Values from experiment

Researchers measured Si (intrinsic, substitutional dopant, for B) and found that its diffusion prefactor D0 is 5.1 cm²/s.

Researchers measured CaMgSi2O6 (diopside, 85Sr tracer, for Sr, along c, 1373 to 1573 K) and found that its diffusion prefactor D0 is 54 cm²/s.

Researchers measured Ag0.9909Sn0.0091 (polycrystal, for Ag, 973 to 1123 K) and found that its diffusion prefactor D0 is 0.17 cm²/s.

When Mg2SiO4 (olivine, Mn-Mg interdiffusion, extrapolated to pure forsterite, for Mn, along c) is measured, the diffusion prefactor D0 is 9690 cm²/s.

Researchers measured V (chemical diffusion, combined data, for O, 333 to 2098 K) and found that its diffusion prefactor D0 is 0.0246 cm²/s.

Researchers measured Fe (Im-3m, polycrystal, α and δ, fit to combined α and δ data, for Mn) and found that its diffusion prefactor D0 is 0.76 cm²/s.

When Ti (for Nb, 1273 to 1873 K) is measured, the diffusion prefactor D0 is 0.005 cm²/s.

When ZnS (for Al, 1073 to 1273 K) is measured, the diffusion prefactor D0 is 0.000569 cm²/s.

When Pb (for Pb, 479 to 596 K) is measured, the diffusion prefactor D0 is 1.4 cm²/s.

When CdTe (for Au, 873 to 1273 K) is measured, the diffusion prefactor D0 is 67 cm²/s.

Researchers measured Al2O3 (lattice diffusion, for Cr) and found that its diffusion prefactor D0 is 0.00258 cm²/s.

Researchers measured Fe (α, bcc, for Fe, 1067 to 1168 K) and found that its diffusion prefactor D0 is 121 cm²/s.

When CaAl2Si2O8 (anorthite, An96 composition, for O) is measured, the diffusion prefactor D0 is 1.4e-07 cm²/s.

When Ti (Im-3m, β, for Fe, 1673 to 1923 K) is measured, the diffusion prefactor D0 is 0.073 cm²/s.

Researchers measured Fe (for S, 1223 to 1523 K) and found that its diffusion prefactor D0 is 1.7 cm²/s.

Researchers measured InP (interstitial, for Au) and found that its diffusion prefactor D0 is 1e-05 cm²/s.